MgZn2 (298 K) by measurement -> heat capacity 74.1 J/(mol K)
Zr (α, 298.15 K) by measurement -> heat capacity 25.6 J/(mol K)
KCN (298 K) by measurement -> heat capacity 66 J/(mol K)
Fe3C (273 K) by measurement -> heat capacity 97.73 J/(mol K)
NiSO4(H2O)6 (blue) by measurement -> heat capacity 340 J/(mol K)
P (yellow, 282 K) by measurement -> heat capacity 22.9 J/(mol K)
S (monoclinic, 298 K) by measurement -> heat capacity 23.68 J/(mol K)
MnCl2 by measurement -> heat capacity 75.03 J/(mol K)
LiAlO2 (300 K) by measurement -> heat capacity 67.76 J/(mol K)
LaB6 (298.15 K) by measurement -> heat capacity 96.9 J/(mol K)
NaF (298 K) by measurement -> heat capacity 47 J/(mol K)
Sn (293 K) by measurement -> heat capacity 26 J/(mol K)
Ag2SO4 (298 K) by measurement -> heat capacity 131.5 J/(mol K)
Mn2TiO4 (298 K) by measurement -> heat capacity 144.59 J/(mol K)
Pt (mean over range, 273 to 373 K) by measurement -> heat capacity 25.4 J/(mol K)
Dy (α, 298 K) by measurement -> heat capacity 27.7 J/(mol K)
V (Im-3m, bcc, mean over 20-100 C, 293 to 373 K) by measurement -> heat capacity 25.6 J/(mol K)
H2O (ice, 273 K) by measurement -> heat capacity 37.71 J/(mol K)
Cr2O3 (R-3c, corundum, 298 K) by measurement -> heat capacity 118.7 J/(mol K)
Os (hcp, 298 K) by measurement -> heat capacity 24.7 J/(mol K)
Pb by measurement -> heat capacity 27.2 J/(mol K)
U3O8 (296.92 K) by measurement -> heat capacity 237.5 J/(mol K)
Ni (mean over 0 to 100 C, 273 to 373 K) by measurement -> heat capacity 26.8 J/(mol K)
Ga2O3 (C2/m, β, Ti-doped) by measurement -> heat capacity 88 J/(mol K)